Experiments find that Bi2Sr2CaCu2O8 (polycrystal, Bi-2212) has a unit cell of a = 5.403 Å, b = 5.409 Å, c = 30.84 Å.

Experiment gives Ar (fcc, 50 K) a unit cell of a = 5.368 Å.

Experiment gives Fe0.667Ni0.333Te2 (P-3m1, CdI2 type) a unit cell of a = 3.794 Å, c = 5.569 Å.

Experiments find that CdYb4Se7 (monoclinic) has a unit cell of a = 13.36 Å, b = 4.02 Å, c = 11.97 Å.

Experiments find that Ce3Al (α, hexagonal) has a unit cell of a = 7.04 Å, c = 5.451 Å.

Experiments find that HoCrO3 (orthorhombic) has a unit cell of b = 5.521 Å.

Experiment gives Mg2SiO4 (forsterite, 296 K) a unit cell of a = 4.752 Å, b = 10.193 Å, c = 5.977 Å.

Experiments find that Tb2SiO5 (monoclinic, unique axis c setting) has a unit cell of a = 14.59 Å, b = 10.56 Å, c = 6.83 Å.

Experiment gives OsSbS (arsenopyrite type, 298 K) a unit cell of c = 6.227 Å.

Experiment gives CuZn (Pm-3m, CsCl type) a unit cell of a = 2.946 Å.

Experiments find that AgLa3GeS7 (hexagonal, along a) has a unit cell of a = 10.423 Å.

Experiments find that MnZn7 has a unit cell of a = 2.76 Å, c = 4.41 Å.